Measured properties

As measured, TlNbCl6 is found to have a melting point of 366 °C. Ga2Se3 (approximate) was studied experimentally, and its melting point equals 1020 °C. As measured, Se (metallic) is found to have a melting point of 220.5 °C. DyCl3 was studied experimentally, and its melting point equals 647 °C. As measured, RbI is found to have a melting point of 642 °C. Ba2FeF6 was studied experimentally, and its melting point equals 830 °C. As measured, H2SO4(H2O) is found to have a melting point of 8.4 °C. As measured, InI (congruent) is found to have a melting point of 365 °C. As measured, TaC (fcc metal lattice) is found to have a melting point of 3983 °C. Cu2HgSnSe4 (tetragonal) was studied experimentally, and its melting point equals 712 °C. As measured, Zr3S4 is found to have a melting point of 1850 °C. Cs3O was studied experimentally, and its melting point equals 165 °C. As measured, MnCl2 is found to have a melting point of 652 °C. As measured, GeAs2 (congruent) is found to have a melting point of 732 °C. As measured, Na3Li3Al2F12 (Ia-3d, cryolithionite) is found to have a melting point of 710 °C. As measured, In (I4/mmm, A6 (tetragonal)) is found to have a melting point of 156.17 °C. In8K5 was studied experimentally, and its melting point equals 480 °C. Na2S2O3(H2O)5 was studied experimentally, and its melting point equals 45 °C. As measured, U (approximate) is found to have a melting point of 1130 °C. NpI3 was studied experimentally, and its melting point equals 770 °C. Ga2Ho was studied experimentally, and its melting point equals 1270 °C. As measured, FeTe0.9 (β' rhombohedral, incongruent (peritectic)) is found to have a melting point of 914 °C. As measured, PbBr2 is found to have a melting point of 373 °C. (HClO4)2(H2O)7 (solid) was studied experimentally, and its melting point equals -45.9 °C.